For Nb2Be17, the bandgap is zero. Nb0.6Ir0.4 is metallic, so its bandgap is 0 eV.